Reported measurements

compound, source, density [g/cm³]
Li2O2 (hexagonal), experimental, 2.3
Mn(NO3)2, experimental, 2.2
"AsS (realgar, 298 K)", experimental, 3.6
Bi(NO3)3(H2O)6, experimental, 2.8
"NaK3Sn3Se8 (tetragonal, calculated from X-ray cell)", experimental, 4.2
"Er2Si2O7 (powder, type B (triclinic))", experimental, 6.4
"Be3Al2Si6O18 (beryl, golden beryl)", experimental, 2.7
Pd0.772Cu0.228, experimental, 11
CaCrO4(H2O) (Pbca), experimental, 2.8
"PuOF (tetragonal, 293 K)", experimental, 9.8
Ca3N2 (cubic), experimental, 2.5
"Pd40Cu30Ni10P20 (amorphous, as-solidified mold-cast rod)", experimental, 9.3